| formula | Vickers hardness [kgf/mm²], experimental |
|---|---|
| MgO (ceramic, dense, 2.5 kgf load) | 500 |
| Fe80P16C3B1 (amorphous) | 819 |
| Al2O3 (oxide of aluminum) | 1800 |
| Pt0.909Rh0.091 (annealed, composition converted from wt%, 273.15 K) | 69 |
| NbC (Fm-3m, fcc B1, VHN50) | 2400 |
| Ir (Fm-3m, fcc, annealed; reported values vary) | 220 |
| NbB (TaB type) | 2195 |
| CrN (HV 0.05 (50 gf load)) | 1100 |
| CaB6 | 2750 |
| W0.53NbMoTa (Im-3m, polycrystal, bcc, laser cladding deposited) | 497 |
| Cu0.706Zn0.294 (polycrystal, brass, 30 wt% Zn) | 70 |
| TiN (film, 200 gf load, indent measured optically, 9.5 um reactively sputtered coating) | 2663 |